formula, source, melting point [K]
Na2BeF4, lab-measured, 848.15
WSi2, lab-measured, 2455
CuI (cubic), lab-measured, 873
"Xe (solid, triple point)", lab-measured, 161